Laboratory data

Na2In2GeS6 (monoclinic) by measurement -> monoclinic angle β 108.66 °
Ce3Fe27.4Ti1.6 (Nd3(Fe,Ti)29 type) by measurement -> monoclinic angle β 96.7 °
Ni2P2O7 (α, 803 K) by measurement -> monoclinic angle β 104.67 °
KInSnSe4 (β, monoclinic) by measurement -> monoclinic angle β 98.149 °
Ca2Mg5(Si4O11)2(OH)2 (tremolite, approximate, natural mineral) by measurement -> monoclinic angle β 105 °
Pb3.3Bi1.8S6 (xilingolite) by measurement -> monoclinic angle β 93 °
Cd2Te3O9 (monoclinic) by measurement -> monoclinic angle β 122.91 °
CsB5O8 (α, P21/n setting, 298 K) by measurement -> monoclinic angle β 101.16 °